Experiments find that Al2(SO4)3(H2O)18 (alunogen) has a density of 1.69 g/cm³. Experiment gives Ca3Fe4(AsO4)4(OH)6(H2O)3 (mazapilite, specific gravity, natural mineral) a density of 3.567 g/cm³. Experiment gives MgCO3 (R-3c, magnesite, mineral specific gravity) a density of 3 g/cm³. Experiments find that BN (ceramic, 298 K) has a density of 2.3 g/cm³. Experiment gives MnTiF6(H2O)6 (R-3m) a density of 1.93 g/cm³. Experiments find that Ca(UO2)6O4(OH)6(H2O)8 (Pna21, becquerelite, measured specific gravity) has a density of 5.2 g/cm³. Experiment gives Hg2SnSe4 (I-4, thiogallate (defect chalcopyrite)) a density of 7.03 g/cm³. Experiment gives K2PtCl6 (cubic, 298 K) a density of 3.5 g/cm³. Experiment gives LaMnO3 (distorted perovskite, pseudocubic, calculated from crystal structure) a density of 6.89 g/cm³. Experiment gives Ag (mineral, specific gravity) a density of 10.5 g/cm³. Experiment gives Cs a density of 1.875 g/cm³. Experiment gives BaZn2Fe16O27 (W-type hexaferrite) a density of 5.37 g/cm³. Experiments find that Pb5Sb8S17 (tintinaite) has a density of 5.52 g/cm³. Experiment gives VN (cubic) a density of 6.04 g/cm³. Experiment gives SrY2O4 (Pnma, ceramic, bulk density of sintered sample, 98.8% dense, 298 K) a density of 5.28 g/cm³. Experiment gives TiO2 (rutile) a density of 4.245 g/cm³.